- Ti (3p3/2, for Ti): core-level binding energy (lab-measured) 34 eV